Reported measurements

According to lab measurements, RbHSeO4 (II, 395.64 K) has a unit cell of a = 19.46 Å, b = 4.63 Å, c = 7.61 Å.

In the laboratory, K2PdAs2 (orthorhombic) shows a unit cell of a = 6.54 Å, b = 14.12 Å, c = 6.03 Å.

In the laboratory, Y2O2Bi (I4/mmm, polycrystal, ThCr2Si2 type, reduced with Y, 75 mol% purity) shows a unit cell of a = 3.87 Å, c = 13.19 Å.

According to lab measurements, ZrV2 (P63/mmc, MgZn2 type (C14)) has a unit cell of a = 5.29 Å, c = 8.67 Å.

In the laboratory, CdCu2 (P63/mmc, MgNi2 type (C36)) shows a unit cell of a = 5.01 Å, c = 16.21 Å.

According to lab measurements, Co (P63/mmc, α, hcp (A3), 298 K) has a unit cell of a = 2.5 Å, c = 4.06 Å.

According to lab measurements, ScSb (Fm-3m, NaCl type) has a unit cell of a = 5.86 Å.

In the laboratory, Nd26(Co0.6Ga0.4)17 (Sm26(Co0.65Ga0.35)17 type) shows a unit cell of a = 11.88 Å, c = 15.24 Å.

According to lab measurements, BeSO4 (I-4, tetragonal) has a unit cell of a = 4.49 Å, c = 6.89 Å.

According to lab measurements, KCoF3 (perovskite type) has a unit cell of a = 4.07 Å.

In the laboratory, Mo (film, stressed film sputtered at 0.70 Pa, from out-of-plane (110) spacing) shows a unit cell of a = 3.15 Å.

In the laboratory, Ag0.87Nd3GeSe7 (hexagonal) shows a unit cell of a = 10.62 Å, c = 6.05 Å.

According to lab measurements, Sn2P2S6 (monoclinic, first modification) has a unit cell of c = 6.55 Å.

According to lab measurements, Sr1.9Na0.03FeMoO6 (I4/m, polycrystal, double perovskite, tetragonal I4/m, 86.59% Fe/Mo order, Na content by ICP, 298 K) has a unit cell of a = 5.57 Å, c = 7.9 Å.

In the laboratory, NaSi4O8(OH)(H2O)4 (I41/amd, powder, RUB-18) shows a unit cell of a = 7.33 Å, c = 44.32 Å.

In the laboratory, (K0.9Na0.1Rb0.1)2(Al0.6Li0.4)4(Li0.95Al0.05)2(Al1.3Si6.7)O20(OH)0.94F3.06 (lepidolite 2M2) shows a unit cell of a = 9.04 Å, b = 5.22 Å, c = 20.21 Å.

In the laboratory, BN (P63mc, powder, wurtzite) shows a unit cell of c = 4.2 Å.

In the laboratory, Yb0.1Rh4Sb12 (filled skutterudite) shows a unit cell of a = 9.23 Å.

In the laboratory, LaC2 (I4/mmm, α, tetragonal CaC2 type) shows a unit cell of a = 3.94 Å, c = 6.57 Å.

According to lab measurements, Ce2Te5 (Nd2Te5 type) has a unit cell of a = 4.44 Å.

In the laboratory, VN (cubic, at 21.5% N) shows a unit cell of a = 4.13 Å.

According to lab measurements, FeCl2 (R-3m, CdCl2 type, 298 K) has a unit cell of a = 3.59 Å, c = 17.6 Å.

In the laboratory, YBa2Cu3O7 (slightly oxygen deficient) shows a unit cell of a = 3.82 Å, b = 3.89 Å, c = 11.66 Å.

In the laboratory, Sr6Ta2O11 (face-centered cubic) shows a unit cell of a = 8.34 Å.

In the laboratory, LiAl2Mn3O6(OH)6 (lithiophorite) shows a unit cell of a = 2.92 Å, c = 28.17 Å.

According to lab measurements, Te (trigonal) has a unit cell of c = 5.91 Å.

According to lab measurements, Ba8Si46 (Pm-3n, type I clathrate) has a unit cell of a = 10.33 Å.

According to lab measurements, Ce2O3 (hexagonal) has a unit cell of a = 3.89 Å, c = 6.06 Å.

In the laboratory, Mg0.75Fe1.1Mn0.15SiO4 (olivine, 1173 K) shows a unit cell of a = 4.8 Å, b = 10.39 Å, c = 6.05 Å.

According to lab measurements, CeP5O14 (monoclinic I) has a unit cell of a = 8.8 Å, b = 9.07 Å, c = 13.12 Å.

According to lab measurements, K2ZrSi3O9 (P63/m, wadeite) has a unit cell of a = 6.89 Å, c = 10.18 Å.

In the laboratory, NiO (Ag-doped, 15.9e20 Ag+ per cm3) shows a unit cell of a = 4.18 Å.